Table 2. Band gap of some solids
Material	$E_g$ (eV)
CsZnDyTe3	2.12
dysprosium	0
Dy2O2Bi	0
erbium(III) sulfide (Er2S3)	2.58